## CaI2
Measured results
heat of fusion: 41.8 kJ/mol